Laboratory data

formula, source, diffusion prefactor D0 [cm²/s]
Si (for P), experimental, 4.7
"Fe (Im-3m, α, for Fe, 973 to 1063 K)", experimental, 2.9